Values from experiment

## NaCoF3
Experimental results
Curie-Weiss temperature: -207 K